Experimental results

## MgAl0.8Mn1.2O4 (cubic spinel)
Experimental results
Curie-Weiss temperature: -196 K

## Dy2Sn2O7 (Fd-3m, pyrochlore)
Experimental results
Curie-Weiss temperature: 1.69 K

## NdMn6Ge6
Experimental results
Curie-Weiss temperature: 418 K

## MnAs (P63/mmc, NiAs type, approximate, from paramagnetic NiAs-type phase above 398 K)
Experimental results
Curie-Weiss temperature: 270 K